Co(NO3)2(H2O)6 by measurement -> unit cell a = 14.295 Å, b = 6.139 Å, c = 12.661 Å
UCo (Ba) by measurement -> unit cell a = 6.36 Å
ZnP2 (black, monoclinic) by measurement -> unit cell a = 8.85 Å, b = 7.29 Å, c = 7.56 Å
Y3FeB7 (Y3FeB7 type, 298 K) by measurement -> unit cell b = 15.64 Å
Ba2ZnFe18O30 (U-type hexagonal ferrite, along a) by measurement -> unit cell a = 5.88 Å
TiO0.97 (powder, cubic, quenched from 1000 C, vacancy-containing, 298 K) by measurement -> unit cell a = 4.178 Å
Cs3Fe2S4 by measurement -> unit cell a = 7.54 Å, b = 11.168 Å, c = 12.923 Å
K2GaF5 (K2FeF5 type) by measurement -> unit cell a = 20.29 Å, b = 12.83 Å, c = 7.34 Å
S (S7) by measurement -> unit cell a = 21.77 Å, b = 20.97 Å, c = 6.09 Å
Cu2P3I2 by measurement -> unit cell a = 15.343 Å, b = 12.925 Å, c = 15.26 Å
Yb2Ni15B9 (298 K) by measurement -> unit cell b = 11.59 Å
Pb (Fm-3m, fcc, 293 K) by measurement -> unit cell a = 4.939 Å
YNi2B2C (I4/mmm, 100 K) by measurement -> unit cell a = 3.527 Å, c = 10.553 Å
InVO4 by measurement -> unit cell a = 5.754 Å, b = 8.523 Å, c = 6.58 Å
Ni10P3Sn (T1, Ni10P3Sn type) by measurement -> unit cell c = 9.619 Å
NaFeBP2O8(H2O)3 (hexagonal) by measurement -> unit cell a = 9.499 Å
CeSb (Fm-3m, powder, NaCl structure) by measurement -> unit cell a = 6.42 Å
N3P3Br6 by measurement -> unit cell a = 14.463 Å, b = 13.41 Å, c = 6.601 Å
FeCl3 (R-3, BiI3 type) by measurement -> unit cell c = 17.44 Å
Nb3Sn (Pm-3n, film, A15, before irradiation) by measurement -> unit cell a = 5.295 Å
Li3NiMnCoO6 (film, layered, oxygen-deficient, cation-disordered epitaxial film on Al2O3(0001), grown at 700 C, 10 mTorr O2) by measurement -> unit cell c = 14.41 Å
OsTe2 (Pa-3, pyrite) by measurement -> unit cell a = 6.397 Å
Pb(Fe2Cu)(SO4)2(OH)6 (beaverite-(Cu), synthetic) by measurement -> unit cell a = 7.321 Å, c = 17.034 Å
Cd6V2Se5O21 (monoclinic) by measurement -> unit cell a = 15.301 Å, b = 5.437 Å, c = 23.816 Å
BaSi2 (BaSi2 type, orthorhombic) by measurement -> unit cell a = 8.92 Å, c = 11.58 Å
Be3Al2Si6O18 (P6/mcc, beryl) by measurement -> unit cell a = 9.21 Å, c = 9.17 Å
Sb2S3 (stibnite) by measurement -> unit cell a = 11.3 Å, b = 3.837 Å, c = 11.22 Å
HoNi2Al3 (HoNi2.6Ga2.4 type) by measurement -> unit cell a = 9.02 Å, c = 4.052 Å
Ce2Li2Ge3 by measurement -> unit cell a = 4.479 Å, b = 18.846 Å, c = 6.957 Å
Be3Al2(SiO3)6 (S3_1) by measurement -> unit cell a = 9.22 Å, c = 9.22 Å
Cu2CoSn (Fm-3m, Cu2MnAl type) by measurement -> unit cell a = 5.982 Å
CuAl6(PO4)4(OH)8(H2O)4 (turquoise) by measurement -> unit cell a = 7.69 Å, b = 9.95 Å, c = 7.49 Å